Cs2Zn(SO4)2(H2O)6 (at 656 nm, middle principal value) | experimental | refractive index 1.5024
CuO (at 671 nm, tenorite, middle principal value) | experimental | refractive index 2.63
CdS (at 515 nm, along c) | experimental | refractive index 2.726
NH4NO3 (at 589 nm, orthorhombic, middle principal value) | experimental | refractive index 1.611